- CuFeO2 (delafosite, opto-electronic and electrical): band gap (experimental) 1.15 eV
- Si (indirect, approximate): band gap (experimental) 1.2 eV
- CuInS2 (film, absorber layer in solar cell, 298 K): band gap (experimental) 1.45 eV
- Cs2Sn2S6 (triclinic): band gap (experimental) 2.44 eV
- Si (indirect, 300 K): band gap (experimental) 1.08 eV
- InP (F-43m, zincblende, direct): band gap (experimental) 1.33 eV
- BaSe (Fm-3m, NaCl type, indirect, X conduction band to Γ valence band, 2 K): band gap (experimental) 3.42 eV
- CuFeS2 (chalcopyrite): band gap (experimental) 0.53 eV
- Y2S3 (monoclinic): band gap (experimental) 2.58 eV
- SiO2 (approximate value): band gap (experimental) 8.8 eV
- InAs (direct, Gamma8 to Gamma6): band gap (experimental) 0.42 eV
- GaN (P63mc, wurtzite, parabolic-band fit, uncertainty 0.3 eV, EELS Kramers-Kronig fit): band gap (experimental) 3.4 eV
- GaAs0.55P0.45 (direct): band gap (experimental) 1.98 eV
- PbO (orthorhombic, indirect, 300 K): band gap (experimental) 2.67 eV
- ZnS (F-43m, zincblende, 300 K): band gap (experimental) 3.66 eV
- Se (indirect, 300 K): band gap (experimental) 1.8 eV
- CdYb2S4 (Fd-3m, spinel): band gap (experimental) 2.5 eV
- InN (P63mc, film, wurtzite, average of four films, corrected to zero carrier density and zero strain, spectroscopic ellipsometry, 298 K): band gap (experimental) 0.68 eV
- AlSb (F-43m, zincblende, indirect, 0 K): band gap (experimental) 1.6 eV
- Rb3Sb (cubic, p-type photocathode): band gap (experimental) 1.0 eV
- Rb2Sn2S8 (α, monoclinic): band gap (experimental) 2.22 eV
- SrTiO3 (approximate, stoichiometric): band gap (experimental) 3.0 eV
- AgBr (Fm-3m, NaCl structure, 298 K): band gap (experimental) 2.6 eV
- Ba4Ga4SnSe12 (tetragonal): band gap (experimental) 2.16 eV